As measured, Pb13Sb7S23 (meneghinite, specific gravity, natural crystals) is found to have a density of 6.36 g/cm³.

As measured, PbCl(OH) (paralaurionite, 288 K) is found to have a density of 6.05 g/cm³.

B (α rhombohedral, 293 K) was studied experimentally, and its density equals 2.465 g/cm³.

As measured, Pt (commercially pure, 298 K) is found to have a density of 21.45 g/cm³.

As measured, Mg3(OH)6Mg2Al(Si3AlO10)(OH)2 (clinochlore) is found to have a density of 2.6 g/cm³.

As measured, BeAl2O4 (Pnma, alexandrite, lightly Cr-doped) is found to have a density of 3.69 g/cm³.

MoSi2 (β) was studied experimentally, and its density equals 6.32 g/cm³.

As measured, K0.996Ga1.038Sn0.963Se4 (β, monoclinic, calculated from X-ray cell) is found to have a density of 4.218 g/cm³.

Al (Fm-3m, fcc, 293 K) was studied experimentally, and its density equals 2.71 g/cm³.

PbBiO2Cl (Cmcm, perite) was studied experimentally, and its density equals 8.24 g/cm³.

SrZnSnS4 (orthorhombic, calculated from X-ray cell) was studied experimentally, and its density equals 3.854 g/cm³.

Mg3N2 was studied experimentally, and its density equals 2.704 g/cm³.